composition	Vickers hardness (lab-measured) [GPa]
ZrB2 (ceramic, hot pressed, fully dense)	15
GaN ((0001) face, load 0.5-3 N, Ga and N faces, 298 K)	11
(ZrO2)0.906(Y2O3)0.094 ((100) face, cubic, 200 g load)	16
SiC (ceramic, α and β mixture, post-HIP, Al aid, 1 kg load, 15 s, 293 K)	31
BaUO3 (cubic perovskite)	5.5
Al6Si2O13 (ceramic, mullite, as received, load 4.90 N)	13
ZrC0.96 (Fm-3m, B1 (NaCl), prepared by arc melting, 300 K)	26
Nb4AlC3 (ceramic)	7
SrHfO3 (ceramic, orthorhombic perovskite, 91% dense, 1 kg load, 298 K)	9.3
BN (F-43m, polycrystal, cubic, nanotwinned bulk, asymptotic value at loads above 3 N)	108
Ti2Al0.8Sn0.2C (ceramic, approximate, fully dense)	4
LaSi3N5 (ceramic)	18
SiC ((0001) face, 6H, 0.5 N load, 30 s dwell, 573 K)	23
Y2Si2O7 (ceramic, γ, 94% dense, about 5 vol% excess silica, Li-doped)	6.1
CaCO3 (R-3c, calcite)	1.3
Ti (microhardness at about 0.3 N load, approximate value)	3.2